Measured properties

## CaMgSiO4 (monticellite (olivine), 298 K)
Experimental results
elastic constant C13: 71 GPa

## Ti (hexagonal, 623 K)
Experimental results
elastic constant C13: 69.1 GPa

## LiTaO3 (293 K)
Experimental results
elastic constant C13: 80 GPa

## CdS
Experimental results
elastic constant C13: 47.9 GPa

## Fe2SiO4 (700 K)
Experimental results
elastic constant C13: 94.9 GPa

## (NH4)2BeF4 (260 K)
Experimental results
elastic constant C13: 16.3 GPa

## Zr (hexagonal, adiabatic, 298 K)
Experimental results
elastic constant C13: 65.3 GPa

## Li2B4O7 (tetragonal (4mm))
Experimental results
elastic constant C13: 33.5 GPa